Experimental results

formula, source, melting point [°C]
Se, experimental, 220.5
SiF4, experimental, -87
Cs7O, experimental, 4.3
AgI, experimental, 557
Nb3Si, experimental, 1950
Sn2Sb2Se5 (incongruent), experimental, 563
BaZr2F10 (liquidus temperature), experimental, 590
Sr14Cu24O41 (incongruent), experimental, 955
"GaAs (F-43m, zincblende)", experimental, 1239
HI(H2O)2, experimental, -43
Hf5Si3, experimental, 2300
Ti (approximate), experimental, 1668
CaI2, experimental, 783
RbHgCl3, experimental, 275
Mo8Ga41 (incongruent), experimental, 835
H2SeO4, experimental, 57.8
BaThO3, experimental, 2299
HgSe (congruent), experimental, 799
ZnCl2, experimental, 310
Na2Mo3O10, experimental, 540
"TlNO3 (α, cubic)", experimental, 206
"HgTl4S3 (incongruent, peritectic decomposition)", experimental, 277
EuCl2 (melts with decomposition), experimental, 854
Pt0.779Rh0.221 (nominal 13 wt% Rh), experimental, 1860
"Ni0.78Cr0.22 (fcc, nominal 20 wt% Cr)", experimental, 1400
Ti3O5 (α), experimental, 1850
CrO2F2, experimental, 31.6
BaBi10B6O25, experimental, 690
Ca4Al2Fe2O10, experimental, 1418
"SrI2 (Pbca, SrI2-I orthorhombic)", experimental, 534
KVF4 (incongruent), experimental, 840
SiO2 (cristobalite), experimental, 1725